AmCl3 (hexagonal) by measurement -> unit cell a = 7.382 Å, c = 4.214 Å
Ba(Ca0.5Re0.5)O3 (Fm-3m, (NH4)3FeF6 type) by measurement -> unit cell a = 8.356 Å
HfP (P63/mmc, γ'-MoC type) by measurement -> unit cell a = 3.65 Å, c = 12.37 Å
Au3Tb3Sb4 (I-43d, Au3Y3Sb4 type) by measurement -> unit cell a = 9.834 Å
Ge3N4 (α) by measurement -> unit cell a = 8.196 Å, c = 5.93 Å
MnAs (B31, phase stable 40 to 125 C) by measurement -> unit cell a = 5.72 Å, b = 3.676 Å, c = 6.379 Å
Tb3Zn11 (powder, Al11La3 type) by measurement -> unit cell a = 4.408 Å, b = 12.989 Å, c = 8.825 Å
MnCO3 (R-3c, G0_1 (calcite type)) by measurement -> unit cell a = 4.75 Å, c = 15.65 Å
Ag0.5Pb1.75GeSe4 (cubic) by measurement -> unit cell a = 14.595 Å
CeSI (α, orthorhombic) by measurement -> unit cell c = 7.06 Å
SiO2 (melanophlogite, cubic clathrasil framework; natural mineral may contain guest molecules) by measurement -> unit cell a = 13.43 Å
CaSO4(H2O)0.5 (powder, bassanite, 298 K) by measurement -> unit cell a = 12.033 Å, b = 6.93 Å, c = 12.672 Å
SrO2 (I4/mmm, face-centred cell with 4 formula units) by measurement -> unit cell a = 5.02 Å, c = 6.55 Å
LiTl (Pm-3m, CsCl type, 298 K) by measurement -> unit cell a = 3.43 Å
Zr0.61Pd0.285O0.105 (Fd-3m, E9_3) by measurement -> unit cell a = 12.47 Å
Fe5Cr5Ni (powder, body-centred cubic, similar to A12) by measurement -> unit cell a = 8.88 Å
LiBa5GaN3F5 (orthorhombic) by measurement -> unit cell a = 15.463 Å, b = 5.707 Å, c = 12.259 Å
Tb0.75B6 (metal-deficient limit of homogeneity range) by measurement -> unit cell a = 4.105 Å
Bi2Sr1.6La0.4CuO6 (orthorhombic, unspecified oxygen excess) by measurement -> unit cell a = 5.37 Å, b = 5.4 Å, c = 24.5 Å
Cu2CdSnS4 (298 K) by measurement -> unit cell a = 5.586 Å, c = 10.83 Å
Pb3SeO5 (orthorhombic) by measurement -> unit cell a = 10.529 Å
AgGaGe1.5Se5 (orthorhombic) by measurement -> unit cell a = 12.473 Å, b = 23.849 Å, c = 7.126 Å
V13O16 (I41/amd, powder, ordered tetragonal phase) by measurement -> unit cell a = 11.72 Å, c = 8.245 Å
K4Sn3Se8 (orthorhombic) by measurement -> unit cell c = 8.187 Å
Ga2Te3 (F-43m, B3) by measurement -> unit cell a = 5.892 Å
NiB (orthorhombic) by measurement -> unit cell a = 2.936 Å, b = 7.38 Å, c = 2.968 Å
IrSn1.5Te1.5 (skutterudite) by measurement -> unit cell a = 9.332 Å
MgNH (P6/m, hexagonal) by measurement -> unit cell a = 11.567 Å, c = 3.681 Å
ZnSe (P63mc, wurtzite, metastable phase, 298 K) by measurement -> unit cell a = 3.996 Å
Pb3SeO5 (orthorhombic) by measurement -> unit cell a = 10.521 Å
CsZnYbTe3 (orthorhombic, 153 K) by measurement -> unit cell a = 4.323 Å, c = 11.48 Å
Zr0.5Ti0.5Fe1.2Al0.8 (P63/mmc, C14 Laves) by measurement -> unit cell a = 5.037 Å, c = 8.193 Å